- SiC (at 589 nm, moissanite, hexagonal, in the basal plane): refractive index (experimental) 2.65
- Rb2Mg(SO4)2(H2O)6 (at 431 nm, middle principal value): refractive index (experimental) 1.4777
- NaCaB5O6(OH)6(H2O)5 (at 589 nm, ulexite, single value): refractive index (experimental) 1.5
- H2Ca5(AsO4)4(H2O)4 (C2/c, at 589 nm, sainfeldite, middle principal value): refractive index (experimental) 1.61
- CsF (long-wavelength limit, n infinity; sixfold-coordinated structure): refractive index (experimental) 1.469
- CuSO4(H2O)5 (at 589 nm, 293 K): refractive index (experimental) 1.5368
- KI (Fm-3m, at 656 nm, rock-salt): refractive index (experimental) 1.6589
- ZnTe (film, visible): refractive index (experimental) 2.8